{"formula": "CaAlSiN3", "source": "lab-measured", "unit cell": "a = 9.8 Å, b = 5.65 Å, c = 5.06 Å"}
{"formula": "GeSe2 (layered, α-GeS2 type)", "source": "lab-measured", "unit cell": "a = 7.02 Å, b = 16.8 Å, c = 11.83 Å"}
{"formula": "MgPb2TeO6 (cubic)", "source": "lab-measured", "unit cell": "a = 7.99 Å"}
{"formula": "Sr1.93La0.02Eu0.05Si4.98Al0.02N8 (powder)", "source": "lab-measured", "unit cell": "a = 5.71 Å, b = 6.8 Å, c = 9.33 Å"}
{"formula": "Tm2Ni3Al7 (hexagonal)", "source": "lab-measured", "unit cell": "a = 17.85 Å, c = 4.05 Å"}
{"formula": "La1.85Sr0.15CuO4 (tetragonal)", "source": "lab-measured", "unit cell": "c = 13.2 Å"}
{"formula": "TlBa2Ca2Cu3O9 (Tl-1223, tetragonal)", "source": "lab-measured", "unit cell": "a = 3.84 Å"}
{"formula": "Pr (P63/mmc, hcp, 298 K)", "source": "lab-measured", "unit cell": "a = 3.65 Å"}
{"formula": "(NH4)4P4O12 (ammonium tetrametaphosphate)", "source": "lab-measured", "unit cell": "a = 10.43 Å, b = 10.87 Å, c = 12.59 Å"}
{"formula": "ZnSe (F-43m, zincblende)", "source": "lab-measured", "unit cell": "a = 5.67 Å"}
{"formula": "Mn4Nd6(SiO4)6(OH)2 (P63/m, apatite)", "source": "lab-measured", "unit cell": "a = 9.5 Å, c = 6.9 Å"}
{"formula": "MnAl2O4 (Fd-3m, spinel)", "source": "lab-measured", "unit cell": "a = 8.21 Å"}
{"formula": "SrTiO3 (cubic perovskite)", "source": "lab-measured", "unit cell": "a = 3.91 Å"}
{"formula": "Ca0.2Fe2.8O4 (Fd-3m, ceramic, spinel, nominal composition, at the Ca solubility limit, quenched from 1320 C in CO2)", "source": "lab-measured", "unit cell": "a = 8.47 Å"}
{"formula": "Mg2V2O7 (triclinic)", "source": "lab-measured", "unit cell": "a = 13.77 Å, b = 5.41 Å, c = 4.91 Å"}
{"formula": "CeRuSi3 (I4mm, BaNiSn3 type)", "source": "lab-measured", "unit cell": "a = 4.22 Å, c = 9.93 Å"}
{"formula": "Fe3S (I-4, Cr3P type, 298 K)", "source": "lab-measured", "unit cell": "a = 9.14 Å, c = 4.51 Å"}
{"formula": "LaOF (P4/nmm, γ, PbFCl type)", "source": "lab-measured", "unit cell": "a = 4.09 Å, c = 5.85 Å"}
{"formula": "VC0.5 (orthorhombic)", "source": "lab-measured", "unit cell": "a = 2.87 Å, c = 4.57 Å"}
{"formula": "Nd2(WO4)3 (monoclinic)", "source": "lab-measured", "unit cell": "a = 11.51 Å, b = 11.59 Å, c = 7.75 Å"}
{"formula": "Fe2(AsO4)(SO4)(OH)(H2O)5 (sarmientite)", "source": "lab-measured", "unit cell": "a = 6.55 Å, b = 18.55 Å, c = 9.7 Å"}
{"formula": "Pb3Fe2UO9 (cubic perovskite-related)", "source": "lab-measured", "unit cell": "a = 8.14 Å"}
{"formula": "NH4Nd(SO4)2(H2O)4", "source": "lab-measured", "unit cell": "a = 6.62 Å, b = 18.93 Å, c = 8.79 Å"}
{"formula": "K2CdSnS4 (monoclinic)", "source": "lab-measured", "unit cell": "a = 11.02 Å, b = 11.03 Å, c = 15.15 Å"}